{"formula": "MgF2 (at 2000 nm, along c)", "source": "measured", "refractive index": 1.4}
{"formula": "MgSiO3 (at 589 nm, enstatite (orthorhombic), natural colourless gem, Mg-rich, greatest principal value)", "source": "measured", "refractive index": 1.7}